Values from experiment

composition & method & static permittivity \\
\hline
Ca0.2Li0.4Nd0.4TiO3 (ceramic, at microwave frequencies) & experiment & 110 \\
CuInSe2 (along c) & experiment & 15.2 \\